By experiment, one obtains for TiN (film, near-stoichiometric sputtered film, room-temperature deposition, bias beyond 100 V, saturation value) a plasma energy of 7.5 eV.